Task: give the experimental result for CaSO4 (anhydrite, 298 K).
Answer: elastic constant C23 31.7 GPa

Task: give the experimental result for BaTiO3 (perovskite, ferroelectric, constant electric field, 298 K).
Answer: elastic constant C23 114 GPa

Task: give the experimental result for Mg0.8Fe0.2SiO3 (orthorhombic pyroxene, 298 K).
Answer: elastic constant C23 46 GPa

Task: give the experimental result for LiCsSO4 (Pcmn axis setting, 298 K).
Answer: elastic constant C23 27 GPa

Task: give the experimental result for Li2SO4(H2O) (293 K).
Answer: elastic constant C23 3.68 GPa

Task: give the experimental result for MgSiO3 (perovskite, 295 K).
Answer: elastic constant C23 139 GPa

Task: give the experimental result for Co2SiO4 (olivine, 298 K).
Answer: elastic constant C23 103 GPa

Q: What elastic constant C23 has been measured for Mg2SiO4 (forsterite, 300 K)?
A: 72.1 GPa.

Task: give the experimental result for ZnSO4(H2O)7 (orthorhombic, 298 K).
Answer: elastic constant C23 19.8 GPa

Task: give the experimental result for Fe2SiO4 (fayalite, 440 K).
Answer: elastic constant C23 94.1 GPa

Q: What elastic constant C23 has been measured for LiAlSi2O6 (spodumene, 298 K)?
A: 69 GPa.

Q: What elastic constant C23 has been measured for Mg1.826Fe0.162SiO4 (olivine)?
A: 68.8 GPa.

Task: give the experimental result for Co2SiO4 (300 K).
Answer: elastic constant C23 103.2 GPa

Task: give the experimental result for Mg1.854Fe0.144SiO4 (olivine).
Answer: elastic constant C23 75.6 GPa

Task: give the experimental result for Si (axes 1 and 2 rotated 45 deg about cubic axis 3; line source at 45 deg; low sensitivity).
Answer: elastic constant C23 60.5 GPa

Q: What elastic constant C23 has been measured for KAl3Si3O10(OH)2 (muscovite, 298 K)?
A: 21.7 GPa.

Task: give the experimental result for Mg1.8Fe0.2SiO4 (olivine, 1500 K).
Answer: elastic constant C23 66.4 GPa

Task: give the experimental result for Zn (hexagonal, 298 K).
Answer: elastic constant C23 50 GPa

Task: give the experimental result for Mg1.8Fe0.2SiO4 (olivine, isothermal, 298 K).
Answer: elastic constant C23 74.8 GPa

Q: What elastic constant C23 has been measured for NH4LiSO4 (II, 295.15 K)?
A: 22.9 GPa.

Q: What elastic constant C23 has been measured for Ba2NaNb5O15 (orthorhombic, constant electric field)?
A: 52 GPa.

Q: What elastic constant C23 has been measured for Mg0.84Fe0.16SiO3 (orthorhombic)?
A: 50 GPa.

Task: give the experimental result for U (α, adiabatic, 298 K).
Answer: elastic constant C23 107.6 GPa

Task: give the experimental result for Co2SiO4 (700 K).
Answer: elastic constant C23 97.8 GPa